Reported measurements

| compound | refractive index, experimental |
|---|---|
| KTa0.65Nb0.35O3 (at 546 nm, tetragonal (4mm), in the basal plane) | 2.3 |
| Ba0.7Sr0.3TiO3 (film, at 780 nm, on MgO-buffered Si) | 2.2 |